The band gap of CePt₂Si₂ is 0 eV, as it is metallic.

The valence and conduction bands of Ce₃Br(SiS₄)₂ are separated by about 2.82 eV.